Experimental results

In the laboratory, Fe (film, (100) face, fcc, epitaxial film a few monolayers thick on Cu(100)) shows a work function of 4.7 eV.
According to lab measurements, Ho2O3 (apparent (Richardson) work function) has a work function of 2.3 eV.
According to lab measurements, Au has a work function of 5.4 eV.
In the laboratory, Ti (mean of literature values) shows a work function of 4.16 eV.
According to lab measurements, TiO2 (effective work function at T, 2000 K) has a work function of 3.7 eV.
In the laboratory, GaAs shows a work function of 4.9 eV.
According to lab measurements, Re (polycrystal, Richardson plot value, fitted with A) has a work function of 4.96 eV.
In the laboratory, As (film, deposited at 77 K, annealed) shows a work function of 4.79 eV.
According to lab measurements, Te (amorphous, film) has a work function of 5.03 eV.
In the laboratory, Ir (value at 0 K) shows a work function of 5.4 eV.
In the laboratory, CaB6 (cubic hexaboride, Richardson work function, hot cathode surface) shows a work function of 2.86 eV.
According to lab measurements, LaB6 (average value, thermionic emitter at operating temperature, 1900 K) has a work function of 2.9 eV.
According to lab measurements, Ge (mean of literature values) has a work function of 4.62 eV.
In the laboratory, SrB6 (effective Richardson value) shows a work function of 2.7 eV.
In the laboratory, Pt shows a work function of 5.22 eV.
According to lab measurements, Cs (approximate) has a work function of 1.95 eV.